As measured, Ta (at 8000 nm) is found to have a reflectance of 94 %. Cu2FeSn3S8 (I41/a, at 640 nm, rhodostannite, R1, polished section of natural mineral) was studied experimentally, and its reflectance equals 29 %.